As measured, Mn (α, complex cubic) is found to have a density of 7.4 g/cm³.
AlB12 (γ) was studied experimentally, and its density equals 2.56 g/cm³.